Experimental results

Task: give the experimental result for Fe (conductivity, very pure, soft, annealed, 273 K).
Answer: resistivity 8.85 μΩ cm

Task: give the experimental result for Cu (Fm-3m, fcc, electrical conductivity, 300 K).
Answer: resistivity 1.7 μΩ cm

Q: What resistivity has been measured for UAl3 (sample prepared by melting, not pressed powder, 298 K)?
A: 256 μΩ cm.

Task: give the experimental result for Hf (298 K).
Answer: resistivity 30.3 μΩ cm

Q: What resistivity has been measured for Co (273 K)?
A: 6.37 μΩ cm.

Task: give the experimental result for Cu0.756Au0.244 (50 wt% Cu, 300 K).
Answer: resistivity 11.25 μΩ cm

Q: What resistivity has been measured for Pa?
A: 18.9 μΩ cm.

Q: What resistivity has been measured for Be (P63/mmc, hcp, in the basal plane, 273 K)?
A: 3.12 μΩ cm.

Task: give the experimental result for Np (ideal, residual resistivity subtracted, 250 K).
Answer: resistivity 112.7 μΩ cm

Task: give the experimental result for HfC (face-centered cubic, 298 K).
Answer: resistivity 37 μΩ cm

Q: What resistivity has been measured for Zn (573.2 K)?
A: 13.3 μΩ cm.

Task: give the experimental result for Ni (Fm-3m, fcc, 300 K).
Answer: resistivity 7.19 μΩ cm

Q: What resistivity has been measured for UBe13 (300 K)?
A: 107 μΩ cm.

Task: give the experimental result for CrO2 (P42/mnm, rutile, in {100} plane).
Answer: resistivity 250 μΩ cm

Task: give the experimental result for In (tetragonal (tI2), 298 K).
Answer: resistivity 8.37 μΩ cm

Task: give the experimental result for Bi (residual resistivity subtracted, 200 K).
Answer: resistivity 74 μΩ cm

Q: What resistivity has been measured for Cu0.228Pd0.772 (polycrystal, 350 K)?
A: 38.28 μΩ cm.

Q: What resistivity has been measured for Au (residual resistivity subtracted, 100 K)?
A: 0.63 μΩ cm.

Task: give the experimental result for Zr76Rh24 (amorphous, film, 300 K).
Answer: resistivity 180 μΩ cm

Q: What resistivity has been measured for W (bcc, ideal, residual resistivity subtracted, 295 K)?
A: 5.33 μΩ cm.

Task: give the experimental result for Ni (bulk).
Answer: resistivity 7.04 μΩ cm

Q: What resistivity has been measured for Al (commercially pure, 293 K)?
A: 2.67 μΩ cm.

Q: What resistivity has been measured for Cu0.9940Pd0.0060 (350 K)?
A: 2.59 μΩ cm.

Task: give the experimental result for Au (printed as conductivity).
Answer: resistivity 2.4 μΩ cm

Task: give the experimental result for Po (alpha, 273 K).
Answer: resistivity 40 μΩ cm

Q: What resistivity has been measured for Pb (chemical lead, commercial purity, 298 K)?
A: 20.6 μΩ cm.

Q: What resistivity has been measured for Sn (solid at the melting point, 505.13 K)?
A: 22.8 μΩ cm.

Q: What resistivity has been measured for CoSi (lowest of listed values)?
A: 86 μΩ cm.

Q: What resistivity has been measured for Er (polycrystal, 1473.2 K)?
A: 216 μΩ cm.

Task: give the experimental result for WSi2 (I4/mmm, tetragonal, C11).
Answer: resistivity 12.5 μΩ cm

Q: What resistivity has been measured for Ho (polycrystal, 1473.2 K)?
A: 203 μΩ cm.

Q: What resistivity has been measured for Mg (P63/mmc, polycrystal, hcp, 589 K)?
A: 9.28 μΩ cm.